CuSO4(H2O) (monoclinic, 298 K) by measurement -> standard entropy 145.1 J/(mol K)
Na3VO4 (298 K) by measurement -> standard entropy 190 J/(mol K)
TiO2 (298 K) by measurement -> standard entropy 50.62 J/(mol K)
Sr2TiO4 (tetragonal, 298 K) by measurement -> standard entropy 159 J/(mol K)
NpO2 (298 K) by measurement -> standard entropy 80.35 J/(mol K)
Ni3S2 (trigonal, 298 K) by measurement -> standard entropy 134 J/(mol K)
HBO2 (298 K) by measurement -> standard entropy 49 J/(mol K)
GaP (F-43m, zincblende, 298 K) by measurement -> standard entropy 54.89 J/(mol K)
BaSeO3 (derived from solubility and formation enthalpy, 298 K) by measurement -> standard entropy 145.6 J/(mol K)
Ca (298 K) by measurement -> standard entropy 41.63 J/(mol K)
CaCO3 (Pnma, aragonite, 298 K) by measurement -> standard entropy 88.8 J/(mol K)
MgO (Fm-3m, periclase, 298.15 K) by measurement -> standard entropy 26.92 J/(mol K)
PuF3 (298.15 K) by measurement -> standard entropy 126.11 J/(mol K)
Ag2S (orthorhombic, 298 K) by measurement -> standard entropy 143.9 J/(mol K)
ZnSe (α, 298.15 K) by measurement -> standard entropy 74 J/(mol K)
CaSO4 (Cmcm, anhydrite, 298 K) by measurement -> standard entropy 106.7 J/(mol K)